Measured properties

## Ag6.504Hg0.912GeSe6 (β, cubic)
Experimental results
density: 7.333 g/cm³

## In5Sn8Sb13Se35 (monoclinic, calculated from X-ray cell)
Experimental results
density: 5.961 g/cm³

## Al4Si4O10(OH)8 (P1, kaolinite)
Experimental results
density: 2.6 g/cm³

## MnCO3 (rhodochrosite, pure composition)
Experimental results
density: 3.7 g/cm³

## CaB6 (cubic)
Experimental results
density: 2.45 g/cm³

## CaF2 (Fm-3m, fluorite, bulk density, 293 K)
Experimental results
density: 3.18 g/cm³

## Cd3(SO4)3(H2O)8 (298 K)
Experimental results
density: 3.08 g/cm³

## AgInS2 (I-42d, chalcopyrite)
Experimental results
density: 5 g/cm³

## As (rounded value, 298 K)
Experimental results
density: 5.7 g/cm³

## BN (cubic (borazon))
Experimental results
density: 3.45 g/cm³

## Pd (293 K)
Experimental results
density: 12.02 g/cm³

## KSr2Br5 (5% Eu-doped)
Experimental results
density: 3.98 g/cm³

## CuSeO3(H2O)2 (P212121, chalcomenite, calculated from X-ray cell)
Experimental results
density: 3.4 g/cm³

## MgBO2(OH) (szajbelyite)
Experimental results
density: 2.6 g/cm³

## Ca3Al2(SiO4)3 (Ia-3d, garnet (grossular), pure synthetic)
Experimental results
density: 3.59 g/cm³

## LiBH4 (Pnma, orthorhombic, from X-ray cell, 298 K)
Experimental results
density: 0.669 g/cm³

## Ar (solid, solid at melting point, 83.78 K)
Experimental results
density: 1.623 g/cm³

## InTlSiS4 (orthorhombic)
Experimental results
density: 4.37 g/cm³

## Mg (polycrystal, 0.12% porosity, 98.5% purity, sintered and extruded)
Experimental results
density: 1.738 g/cm³

## CoI2(H2O)6 (hexagonal, 298 K)
Experimental results
density: 2.9 g/cm³

## NH4Er(SO4)2(H2O)2
Experimental results
density: 2.95 g/cm³

## Rh (293 K)
Experimental results
density: 12.4 g/cm³

## Pa (bct)
Experimental results
density: 15.37 g/cm³

## Bi2S3 (Pnma, orthorhombic)
Experimental results
density: 6.81 g/cm³